compound, source, unit cell
ZnLa6Ge2S14 (hexagonal), experimental, a = 10.34 Å
"Mg2NiH4 (cubic, antifluorite-type metal lattice, above 250 C)", experimental, a = 6.53 Å
FeO(OH) (lepidocrocite), experimental, "a = 3.08 Å, b = 12.5 Å, c = 3.87 Å"
"UAl3 (powder, 293 K)", experimental, a = 4.27 Å
"In2Se3 (β, defect wurtzite)", experimental, a = 4.03 Å
"Nd3Co11B4 (P6/mmm, Ce3Co11B4 type, 298 K)", experimental, a = 5.14 Å
"RhF6 (powder, cubic)", experimental, a = 6.13 Å
"AlB12 (β, tetragonal, alternative tetragonal cell assignment, 300 K)", experimental, c = 5.09 Å
Ta2C (hexagonal), experimental, "a = 3.1 Å, c = 4.94 Å"
"HgCr2S4 (Fd-3m, spinel)", experimental, a = 10.24 Å
"Bi2Pd (α, monoclinic)", experimental, "a = 12.74 Å, b = 4.25 Å, c = 5.67 Å"
"LiFe5O8 (P4332, ordered spinel)", experimental, a = 8.33 Å
"Pd2As (P-62m, β, Fe2P type (C22))", experimental, "a = 6.64 Å, c = 3.58 Å"
"K2ThO3 (hexagonal cell, β-K2TbO3 type (Li2SnO3 type))", experimental, "a = 3.7 Å, c = 18.77 Å"
SrGa2S4 (orthorhombic), experimental, "a = 20.93 Å, b = 20.55 Å, c = 12.23 Å"
"Ir2.5Sc (Fd-3m, C15)", experimental, a = 7.34 Å
CuCl (298 K), experimental, a = 5.41 Å
Ca4MgB12As2O28(H2O)18 (teruggite), experimental, b = 19.9 Å
Cu2HgSiS4 (orthorhombic), experimental, a = 7.58 Å
TmBa2Cu3O6.65 (orthorhombic), experimental, "a = 3.81 Å, b = 3.88 Å, c = 11.66 Å"
DyMnO3 (orthorhombic), experimental, a = 5.28 Å
K0.4MoS2, experimental, a = 3.2 Å
"Mg0.42Cd0.58 (P63/mmc, hcp (A3))", experimental, "a = 3.1 Å, c = 5.04 Å"
"FePb4Sb6S14 (jamesonite, 298 K)", experimental, "b = 18.98 Å, c = 4.03 Å"
FeSb2 (marcasite type), experimental, "a = 5.83 Å, b = 6.54 Å, c = 3.2 Å"
((UO2)8O2(OH)12)(H2O)12 (schoepite), experimental, "a = 14.34 Å, b = 16.81 Å, c = 14.73 Å"
"NaMnSO4F (monoclinic, I2/c cell setting)", experimental, "a = 12.16 Å, b = 6.64 Å, c = 10.35 Å"
Co2CrIn (Heusler), experimental, a = 6.06 Å
"Mg2Ge (Fm-3m, C1)", experimental, a = 6.37 Å
"Zr (Im-3m, bcc)", experimental, a = 3.61 Å
"UOs2 (Fd-3m, MgCu2 type)", experimental, a = 7.5 Å
"Ni0.599P0.017Sn0.384 (P63/mmc, Ni3Sn2 HT, InNi2 type, composition from microprobe)", experimental, "a = 4.08 Å, c = 5.16 Å"